Measured properties

Al0.47Li0.50Ag0.03 (for Li, 300 to 419 K) by measurement -> diffusion prefactor D0 3.63e-07 cm²/s
Ag (for Fe, 1073 to 1205 K) by measurement -> diffusion prefactor D0 2.6 cm²/s